Laboratory data

- SnI4 (relative to CaSnO3 at room temperature, for Sn, 77 K): isomer shift (measured) 1.45 mm/s